Reported measurements

Q: What core-level binding energy has been measured for WO3 (film, 4f7/2, electrodeposited, possibly partly hydrated, for W)?
A: 35.46 eV.

Task: give the experimental result for ZnS (2p3/2, for S).
Answer: core-level binding energy 161.79 eV

Q: What core-level binding energy has been measured for Ce2O3 (1s, referenced to C 1s at 285.0 eV, for O)?
A: 529.4 eV.

Q: What core-level binding energy has been measured for MoO3 (O 1s, component peak on worn CrMoN film surface, for O)?
A: 530.1 eV.